As measured, Rb (conductivity, solid, 83 K) is found to have a resistivity of 2.5 μΩ cm.

As measured, CeS (293 K) is found to have a resistivity of 60 μΩ cm.

Al (pure metal) was studied experimentally, and its resistivity equals 2.65 μΩ cm.

In (face-centered tetragonal, 295 K) was studied experimentally, and its resistivity equals 8.8 μΩ cm.

Pb (373 K) was studied experimentally, and its resistivity equals 27.2 μΩ cm.

YBa2Cu3O7 (in the basal plane, 300 K) was studied experimentally, and its resistivity equals 250 μΩ cm.

U (ideal, residual resistivity subtracted, 295 K) was studied experimentally, and its resistivity equals 25.7 μΩ cm.

Al (printed as conductivity) was studied experimentally, and its resistivity equals 2.82 μΩ cm.

Rh (face-centered cubic, 273 K) was studied experimentally, and its resistivity equals 4.33 μΩ cm.

Ni (film, metal coating) was studied experimentally, and its resistivity equals 6.84 μΩ cm.

As measured, Nb (293 K) is found to have a resistivity of 17 μΩ cm.

As measured, Cr3Si (Pm-3n, A15) is found to have a resistivity of 45.5 μΩ cm.

Ni (ideal resistivity, 150 K) was studied experimentally, and its resistivity equals 2.25 μΩ cm.

As measured, Al (99.5% pure, soft, 293 K) is found to have a resistivity of 2.78 μΩ cm.

Ni0.795Fe0.180Mo0.025 (γ, 79 wt% Ni, 4 wt% Mo permalloy) was studied experimentally, and its resistivity equals 55 μΩ cm.

Cu2SnTe3 (conductivity, metallic compound, 298 K) was studied experimentally, and its resistivity equals 76.923 μΩ cm.